Values from experiment

By experiment, one obtains for Ho2O3 (ceramic, extrapolated to zero porosity, 298 K) a shear modulus of 66.9 GPa.
By experiment, one obtains for MgSiO3 (perovskite, isotropic aggregate (VRH) from single-crystal moduli, 298 K) a shear modulus of 184.2 GPa.
Measurements on CaO (lime, Hill average from single-crystal moduli, 298 K) yield a shear modulus of 80.59 GPa.
Measurements on (Mg0.92Fe0.072)2SiO4 (olivine, Hill average of single-crystal constants, 298 K) yield a shear modulus of 79.08 GPa.